Laboratory data

Measurements on ZnS (polycrystal, sphalerite, 298 K) yield a thermal conductivity of 12.7 W/(m K).
Measurements on TlCl (311 K) yield a thermal conductivity of 0.753 W/(m K).
Measurements on H2O (ice, bulk ice, not single crystal, 233 K) yield a thermal conductivity of 2.66 W/(m K).
By experiment, one obtains for NbC (approximate value, 1773 K) a thermal conductivity of 32 W/(m K).
Measurements on Cs2PbI2Cl2 (I4/mmm, Ruddlesden-Popper, lattice part, approximate, along c, 523 K) yield a thermal conductivity of 0.28 W/(m K).
By experiment, one obtains for ZrC (1273 K) a thermal conductivity of 22 W/(m K).
By experiment, one obtains for Al (472 K) a thermal conductivity of 227 W/(m K).
By experiment, one obtains for Al2O3 (at unstated reference temperature, 300-400 K range) a thermal conductivity of 36 W/(m K).
By experiment, one obtains for MgO (rock salt, 298 K) a thermal conductivity of 48.5 W/(m K).
By experiment, one obtains for TaC0.982 (298 K) a thermal conductivity of 22.2 W/(m K).
By experiment, one obtains for SrTi0.88Nb0.12O3 (film, total, cross-plane, 300 nm thick PLD film, 300 K) a thermal conductivity of 3.1 W/(m K).
By experiment, one obtains for ZrSiO4 (ceramic, zircon) a thermal conductivity of 6.1 W/(m K).
By experiment, one obtains for PbTe (2e+18 carriers per cm³, p-type, 77 K) a thermal conductivity of 7 W/(m K).
Measurements on ZnO (P63mc, wurtzite, approximate, 300 K) yield a thermal conductivity of 49 W/(m K).
By experiment, one obtains for Eu0.63Co1.5Fe2.5Sb12 (Im-3, filled skutterudite, lattice part, 298 K) a thermal conductivity of 1.1 W/(m K).
Measurements on As2Se3 (amorphous, glass) yield a thermal conductivity of 0.205 W/(m K).
Measurements on Al2O3 (ceramic, α, 99.5% alumina, commercial sintered ceramic, 773 K) yield a thermal conductivity of 11 W/(m K).
By experiment, one obtains for CoP3 (Im-3, polycrystal, skutterudite, hot-pressed, 87% dense, 298 K) a thermal conductivity of 18.5 W/(m K).
Measurements on La0.18Y1.82O3 (ceramic, cubic, 573 K) yield a thermal conductivity of 4.28 W/(m K).
By experiment, one obtains for (TeBr4)(TeI4) (298 K) a thermal conductivity of 0.2 W/(m K).
Measurements on Cu0.727Zn0.273 yield a thermal conductivity of 114 W/(m K).
Measurements on K (298 K) yield a thermal conductivity of 108.3 W/(m K).
Measurements on PuO2 (300 K) yield a thermal conductivity of 11.17 W/(m K).
Measurements on AlN yield a thermal conductivity of 341 W/(m K).